Ca2Pb possesses a band gap of about 0.46 eV.

Zr3Pb has a band gap of 0 eV. It is a metal.